- Ni9BiSbS8 (P4/mmm, hauchecornite): unit cell (measured) a = 7.29 Å, c = 5.4 Å
- CuNd5S8 (I-43d, Th3P4 type): unit cell (measured) a = 8.52 Å
- GaAsO4 (orthorhombic, high-pressure form, synthesised at 4-7 GPa): unit cell (measured) a = 5.532 Å, b = 8.284 Å, c = 6.025 Å
- Pb3MgNb2O9 (perovskite, 298 K): unit cell (measured) a = 4.04 Å
- Li3AlF6 (β (β-Li3VF6 type)): unit cell (measured) a = 14.23 Å, b = 8.14 Å, c = 9.88 Å
- BaZrO3 (cubic perovskite): unit cell (measured) a = 4.193 Å
- NbH0.89 (β, orthorhombic (distorted bcc), cell angle gamma 89.4 deg): unit cell (measured) a = 4.83 Å, b = 4.89 Å, c = 3.44 Å
- NiB (orthorhombic): unit cell (measured) a = 2.936 Å, b = 7.38 Å, c = 2.968 Å
- Sn (Fd-3m, α, gray, diamond cubic, phase stable below 13.2 C): unit cell (measured) a = 6.47 Å
- Cd2P2Se6 (rhombohedral): unit cell (measured) c = 19.97 Å
- Na0.8Co4Sb11Sn (Im-3, filled skutterudite): unit cell (measured) a = 9.066 Å
- CaCu3Fe4O12 (Im-3, cubic AA'3B4O12-type perovskite): unit cell (measured) a = 7.295 Å
- Al2Cs6P4: unit cell (measured) a = 11.233 Å, b = 8.641 Å, c = 18.986 Å
- Ho0.5Pr0.5Al2: unit cell (measured) a = 7.93 Å
- B13C2 (rhombohedral, hexagonal axes): unit cell (measured) a = 5.67 Å, c = 12.19 Å
- ZrSi (orthorhombic): unit cell (measured) a = 6.982 Å
- ZnCO3 (R-3c, smithsonite): unit cell (measured) a = 4.66 Å, c = 14.99 Å
- NaLu0.67Nb2O6F (Fd-3m, pyrochlore): unit cell (measured) a = 10.489 Å
- NaLiSO4 (high-temperature, bcc anion lattice, 829 K): unit cell (measured) a = 5.77 Å
- Hg2Zn2F6O (Fd-3m, pyrochlore): unit cell (measured) a = 10.333 Å
- TiAl (P4/mmm, γ, L1_0, at 50 at.% Al): unit cell (measured) c = 4.068 Å
- AlPO4 (powder, triclinic): unit cell (measured) a = 10.013 Å, b = 17.363 Å, c = 82.496 Å
- KBiS2 (Fm-3m, B1): unit cell (measured) a = 6.01 Å
- Fe8.84S10 (pyrrhotite-5C, 100 K): unit cell (measured) a = 11.871 Å, b = 6.859 Å, c = 28.595 Å
- OsS2 (Pa-3, C2 pyrite): unit cell (measured) a = 5.64 Å
- Sn2Mn (I4/mcm, CuAl2 type (C16)): unit cell (measured) a = 6.65 Å, c = 5.43 Å
- LiCrO2 (R-3m, CsCl2I type): unit cell (measured) a = 2.905 Å, c = 14.44 Å
- Tb3Ni0.5SnS7 (hexagonal): unit cell (measured) a = 9.643 Å, c = 6.187 Å
- RhTe2 (Pa-3, C2, low temperature form): unit cell (measured) a = 6.441 Å
- Sr2AlTaO6 (Fm-3m, double perovskite): unit cell (measured) a = 7.791 Å
- SrMgP2O7: unit cell (measured) a = 5.309 Å, b = 8.299 Å, c = 12.68 Å
- LaTiO3 (orthorhombic perovskite): unit cell (measured) b = 5.613 Å, c = 7.942 Å